Measured properties

ScBO3 (R-3c, calcite type, for Sc-O, 298 K) by measurement -> bond length 2.089 Å
CeNiC2 (Amm2, CeNiC2 type, for C-C) by measurement -> bond length 1.41 Å